Researchers measured LiRhTiO4 (Fd-3m, spinel) and found that its unit cell is a = 8.39 Å.
When Li7VN4 (P-43n) is measured, the unit cell is a = 9.604 Å.
When MgYSi2O5N (diopside type pyroxene) is measured, the unit cell is a = 9.737 Å, b = 8.75 Å, c = 5.313 Å.
Researchers measured TlBa2Ca2Cu3O9 (Tl-1223) and found that its unit cell is c = 15.93 Å.
When Ca2SiO4 (α'L) is measured, the unit cell is a = 18.8 Å, b = 11.07 Å, c = 6.85 Å.
When Rb2Ag2GeS4 (monoclinic) is measured, the unit cell is a = 7.474 Å.
When C (P63/mmc, graphite (A9)) is measured, the unit cell is a = 2.46 Å, c = 6.75 Å.
Researchers measured (Mg0.8Fe0.2)3(PO4)2 (sarcopside) and found that its unit cell is a = 10.26 Å, b = 4.75 Å, c = 5.93 Å.
Researchers measured Y2Fe13.2Al3.8 (P63/mmc, Th2Ni17 type) and found that its unit cell is a = 8.6 Å, c = 8.36 Å.
When BaAl2Si2O8 (α-hexacelsian) is measured, the unit cell is c = 15.6 Å.
When TlAs5S8 (bernardite) is measured, the unit cell is a = 15.647 Å, b = 8.038 Å, c = 10.75 Å.
When Be(NO3)2(H2O)4 (I-42d) is measured, the unit cell is a = 11.636 Å, c = 6.252 Å.